| Crystal | Band-gap energy (eV) |
|---|---|
| V2O3 | 0.6 |
| Tl3VS4 | 1.8 |